As measured, In2O3 (Ia-3, bixbyite, In(2) d site, shortest of three pairs, for In-O) is found to have a bond length of 2.13 Å. As measured, KHg(NCO)3 (Pnma, for Hg-N) is found to have a bond length of 2.1 Å.